As4S4
Band gap: 2.5 eV

AuTl
Band gap: 0 eV

La2Au3Sn6
Band gap: 0 eV

UAuCu4
Band gap: 0 eV